Measured properties

Q: What unit cell has been measured for Cd4GeSe6 (monoclinic)?
A: a = 12.82 Å.